Experimental results

By experiment, one obtains for BiFeO3 (film, at 445 nm, rhombohedral perovskite, approximate peak value, sol-gel film on Si, trace Bi2Fe4O9, 298 K) a refractive index of 2.6.
By experiment, one obtains for NH4ClO4 (at 656 nm, orthorhombic, middle principal value) a refractive index of 1.4813.
By experiment, one obtains for (NH4)2SO4 (mascagnite, biaxial crystal) a refractive index of 1.523.
Measurements on BaF2 (at 157.6 nm, 293 K) yield a refractive index of 1.657.